Experiment gives UAu2Al (Pnma, YPd2Si type) a Néel temperature of 25 K. Experiment gives La2CuO4 a Néel temperature of 326 K.